Values from experiment

Na0.16Ca0.84Al1.84Si2.16O8 (at 589 nm, bytownite (plagioclase), natural mineral, minor K and Fe, least principal value) was studied experimentally, and its refractive index equals 1.5702.
ZnTe was studied experimentally, and its refractive index equals 2.72.
As measured, GaAs (at 10000 nm) is found to have a refractive index of 3.278.
As measured, Na2Mg2Si6O15 (at 589 nm, least principal value) is found to have a refractive index of 1.538.
K2Zn(SO4)2(H2O)6 (at 656 nm, middle principal value) was studied experimentally, and its refractive index equals 1.4811.
As measured, Ta (at 488 nm) is found to have a refractive index of 2.77.
As measured, Pb2Al4(CO3)4(OH)8(H2O)3 (at 589 nm, dundasite, least principal value) is found to have a refractive index of 1.602.
FeO(OH) (at 671 nm, goethite, middle principal value) was studied experimentally, and its refractive index equals 2.35.